Laboratory data

## CoSn (P6/mmm, B35)
Experimental results
unit cell: a = 5.27 Å, c = 4.25 Å

## TlBi
Experimental results
unit cell: a = 3.988 Å

## Mn3Al10 (P63/mmc, Mn3Al10 type)
Experimental results
unit cell: a = 7.543 Å, c = 7.898 Å

## B2S3 (monoclinic, converted from measured pseudo-orthorhombic cell)
Experimental results
unit cell: a = 4.048 Å, b = 10.73 Å, c = 18.655 Å

## CuBr2(NH3)2 (α)
Experimental results
unit cell: a = 8.18 Å, b = 8.15 Å, c = 4.05 Å

## Fe (Fm-3m, fcc γ, 1185 K)
Experimental results
unit cell: a = 3.65 Å

## AgI (F-43m, miersite, sphalerite type, 298 K)
Experimental results
unit cell: a = 6.496 Å

## Pd5Sb2 (stibiopalladinite)
Experimental results
unit cell: a = 7.598 Å, c = 28.112 Å

## GdNi1.85Fe0.15 (Fd-3m, powder, MgCu2 type)
Experimental results
unit cell: a = 7.225 Å

## Mg0.76Mn1.24BO4 (warwickite, monoclinic distorted)
Experimental results
unit cell: a = 9.37 Å, b = 9.279 Å, c = 3.181 Å

## YB4 (P4/mbm, UB4 type, 298 K)
Experimental results
unit cell: c = 4.017 Å

## Ba2CoOsO6 (P63/mmc, hexagonal BaTiO3 type)
Experimental results
unit cell: a = 5.74 Å, c = 14.1 Å